formula & method & defect level below the conduction band [meV] \\
\hline
SiC (P63mc, 6H, donor, one of two deeper levels, for N) & experiment & 138 \\
Si (donor, valley-orbit split 1s(E) state, not ground state, for As) & experiment & 31.2 \\
Al0.25Ga0.75As (electron-irradiation trap E3, corrected activation energy, tentative assignment, for Ga vacancy) & experiment & 680 \\
InP (donor, for Te) & experiment & 7 \\
ZnO (donor, bond-centred hydrogen, for H) & experiment & 53 \\
Si (double donor, deeper level, photoionization threshold, formed at 600 C, for oxygen-related donor) & experiment & 51.8 \\
Si (donor, substitutional, 1s(A1) ground state, for Sb) & experiment & 42.7 \\
GaP (-/0 charge transition, for P vacancy) & experiment & 250 \\
SiC (P63mc, 6H, acceptor, k1 site, for V) & experiment & 840 \\
CdTe (donor, halogen on Te site, electron trap depth, for Cl) & experiment & 27 \\
SiC (6H, donor, quasicubic (k) site, thermal ionization, for N) & experiment & 142.4 \\
Ga2O3 (C2/m, film, 1.2e+18 carriers per cm³, β, donor, Ga site, lowered by heavy doping, for Si) & experiment & 16.7 \\